{"formula": "SnS (β)", "source": "measured", "heat of fusion [kJ/mol]": 32}
{"formula": "K2B4O7 (derived from crystal and glass calorimetric data)", "source": "measured", "heat of fusion [kJ/mol]": 104}
{"formula": "FeI2", "source": "measured", "heat of fusion [kJ/mol]": 45}
{"formula": "MgF2", "source": "measured", "heat of fusion [kJ/mol]": 59}
{"formula": "Ne (solid)", "source": "measured", "heat of fusion [kJ/mol]": 0.33}
{"formula": "InCl (β)", "source": "measured", "heat of fusion [kJ/mol]": 9.2}
{"formula": "PF3", "source": "measured", "heat of fusion [kJ/mol]": 0.94}
{"formula": "PbO (powder, yellow)", "source": "measured", "heat of fusion [kJ/mol]": 26}
{"formula": "Ag (fcc)", "source": "measured", "heat of fusion [kJ/mol]": 11}
{"formula": "ZnSeO3 (β)", "source": "measured", "heat of fusion [kJ/mol]": 31}
{"formula": "KCl", "source": "measured", "heat of fusion [kJ/mol]": 26}
{"formula": "PCl5", "source": "measured", "heat of fusion [kJ/mol]": 26}